Experimental results

formula, source, unit cell
"Sc2Cl2C (R-3m, 3R)", lab-measured, "a = 3.435 Å, c = 26.604 Å"
"AmI2 (EuI2 type, monoclinic)", lab-measured, "a = 7.677 Å, b = 8.311 Å, c = 7.925 Å"
NH4SO3F, lab-measured, "a = 8.972 Å, b = 5.996 Å, c = 7.542 Å"
"CuZn2AlSe4 (F-43m, sphalerite, possibly a solid solution composition)", lab-measured, a = 5.624 Å
KCuZnS2 (tetragonal), lab-measured, "a = 3.922 Å, c = 13.269 Å"
"Si0.24V0.753Mn0.007 (Pm-3n, A15)", lab-measured, a = 4.721 Å
Ba2SiS4 (orthorhombic), lab-measured, a = 8.93 Å
"NaAlGe3O8 (I4/m, powder, hollandite)", lab-measured, "a = 9.648 Å, c = 2.856 Å"